Laboratory data

- Cr2O3 (ceramic, mean up to the upper temperature): linear thermal expansion coefficient (measured) 8.8 10⁻⁶/K
- CaSO4(H2O)2 (gypsum, along b, 298 to 373 K): linear thermal expansion coefficient (measured) 42 10⁻⁶/K